Measured properties

Pt0.678Rh0.322 (273 to 873 K) by measurement -> linear thermal expansion coefficient 9.75 10⁻⁶/K
Bi2V0.9Ti0.1O5.5 (oxygen-deficient (5.5-δ), differential value, 1073 K) by measurement -> linear thermal expansion coefficient 9.36 10⁻⁶/K
VC by measurement -> linear thermal expansion coefficient 6.5 10⁻⁶/K
NbC (face-centred cubic) by measurement -> linear thermal expansion coefficient 6.65 10⁻⁶/K
Ti (foil, 293 K) by measurement -> linear thermal expansion coefficient 8.6 10⁻⁶/K
NaF (298 K) by measurement -> linear thermal expansion coefficient 32 10⁻⁶/K
Er (P63/mmc, hcp, 673 K) by measurement -> linear thermal expansion coefficient 11.5 10⁻⁶/K
Al2O3 (R-3c, ceramic, corundum, sintered, 273.15 to 473.15 K) by measurement -> linear thermal expansion coefficient 6.5 10⁻⁶/K